[measured] InAsO4(H2O)2 (yanomanite): unit cell = a = 10.446 Å, b = 9.068 Å, c = 10.345 Å
[measured] Na4FeO3: unit cell = a = 10.97 Å, b = 5.82 Å, c = 8.22 Å
[measured] S3N2AsF6: unit cell = a = 9.471 Å, b = 5.645 Å, c = 7.843 Å
[measured] ZrO2 (P42/nmc, tetragonal, face-centred (fluorite-like) cell): unit cell = a = 5.094 Å, c = 5.177 Å
[measured] Ar (fcc): unit cell = a = 5.316 Å
[measured] Mn22.6Si5.4C4 (triclinic Mn8Si2C): unit cell = a = 6.449 Å, b = 6.519 Å, c = 9.944 Å
[measured] KPb(BP2O8) (I-42d): unit cell = a = 7.146 Å, c = 13.892 Å
[measured] HoRh1.2Sn3.9 (face-centered-cubic phase III): unit cell = a = 13.75 Å
[measured] Ca(NH2BH3)2(NH3)2 (orthorhombic): unit cell = a = 18.673 Å, b = 5.228 Å, c = 8.575 Å
[measured] ZnCu2Al (Im-3m, T, A2, approximate composition): unit cell = a = 2.92 Å
[measured] Dy2Fe3Si5 (P4/mnc, Sc2Fe3Si5 type): unit cell = a = 10.423 Å, c = 5.465 Å
[measured] Sr2FeGe2OS6 (tetragonal): unit cell = a = 9.418 Å, c = 6.147 Å
[measured] UO2(NH2O)2(H2O)3 (298 K): unit cell = a = 5.789 Å, b = 11.55 Å, c = 11.666 Å
[measured] MnTe2 (Pa-3, pyrite, C2): unit cell = a = 6.943 Å
[measured] NdFeNi4: unit cell = a = 4.984 Å, c = 4.016 Å
[measured] AgCd (AuCd type, low-temperature phase): unit cell = a = 3.11 Å, c = 4.78 Å